Researchers measured WC (along c) and found that its linear thermal expansion coefficient is 3.9 10⁻⁶/K.

When Mg1.40Fe0.60SiO4 (olivine, natural sample, along c, 293 to 973 K) is measured, the linear thermal expansion coefficient is 13 10⁻⁶/K.

When Pt0.826Rh0.174 (293 to 373 K) is measured, the linear thermal expansion coefficient is 9 10⁻⁶/K.

Researchers measured Cd (along c, 93 to 133 K) and found that its linear thermal expansion coefficient is 59 10⁻⁶/K.

When InSb (F-43m, zincblende) is measured, the linear thermal expansion coefficient is 5.5 10⁻⁶/K.

Researchers measured KCl (550 K) and found that its linear thermal expansion coefficient is 46 10⁻⁶/K.

Researchers measured LuAlO3 (perovskite, approximate average of literature data, along a, 298 K) and found that its linear thermal expansion coefficient is 12 10⁻⁶/K.

Researchers measured Si (500 K) and found that its linear thermal expansion coefficient is 3.6 10⁻⁶/K.